Measured properties

compound, source, refractive index
"CdSe (at 2000 nm, hexagonal, in the basal plane, 298 K)", experimental, 2.4682
"AgNO3 (at 589 nm, orthorhombic, middle principal value)", experimental, 1.744
"Fe2(SO4)3 (at 589 nm, middle principal value, 298 K)", experimental, 1.814
"TiO2 (powder, anatase, pigment)", experimental, 2.52
"Al2O3 (amorphous, film, at 550 nm, packing density 1)", experimental, 1.54
"Fe6(PO4)4(OH)5(H2O)6 (C2/c, at 589 nm, beraunite, variable between samples, middle principal value)", experimental, 1.786
"Mg2(CO3)(OH)2(H2O)3 (C2/m, at 589 nm, artinite, greatest principal value)", experimental, 1.557
"NH4NO3 (at 587.6 nm, solid, middle principal value, 298 K)", experimental, 1.611
"HIO3 (at 600 nm, α, axes in IRE convention, a = 5.8878 A, along a, 298 K)", experimental, 1.9922
"LiNbO3 (at 500 nm, in the basal plane)", experimental, 2.33
"AgFe3(SO4)2(OH)6 (at 589 nm, argentojarosite)", experimental, 1.8895
"YVO4 (at 632.8 nm, in the basal plane, 298 K)", experimental, 1.9929
"AgCl (at 1500 nm, 297.05 K)", experimental, 2.0105
"Ca3SiO5 (alite, clinker mineral, least principal value)", experimental, 1.718
(NH4)2SiF6 (at 589 nm), experimental, 1.37
"Cr2O3 (film, at 193 nm)", experimental, 1.616
"ZnS (film, at 900 nm, rf-sputtered)", experimental, 2.45
"Mg0.23Zn0.77O (film, at 632.8 nm, hexagonal)", experimental, 1.86
"Cs2SO4 (at 589 nm, least principal value)", experimental, 1.5598
"Cu(UO2)2(PO4)2(H2O)8 (at 589 nm, metatorbernite, tetragonal, along c)", experimental, 1.626
"Mg3B2(OH)6(PO4)2(H2O)6 (at 589 nm, lueneburgite, Lüneburg specimen, greatest principal value)", experimental, 1.545
"LiB3O5 (Pna21, at 1064 nm, orthorhombic, least principal value)", experimental, 1.565
"Al2O3 (at 633 nm, trigonal, in the basal plane)", experimental, 1.766
"Na3Mn5Si8O24 (C2/m, at 589 nm, ungarettiite, middle principal value)", experimental, 1.78
"InAs (F-43m, sphalerite)", experimental, 3.5
"Al(NH4)(SO4)2(H2O)12 (Pa-3, at 589 nm, 293 K)", experimental, 1.459
"TiO2 (P42/mnm, film, at 546 nm, rutile)", experimental, 2.7
NaCl (at 656.3 nm), experimental, 1.5407
"RbCl (at 589 nm, cation coordination 6, mean if anisotropic)", experimental, 1.51
"(NH4)2Zn(SO4)2(H2O)6 (at 589 nm, greatest principal value)", experimental, 1.4994
Y3Al5O12 (at 1060 nm), experimental, 1.815
"ZrO2 (film, at 550 nm, ion-assisted deposition, 600 eV Ar with oxygen backfill)", experimental, 2.05